Laboratory data

As measured, H2O (ice V, quenched, metastable at 1 atm, 98 K) is found to have a monoclinic angle β of 109.2 °.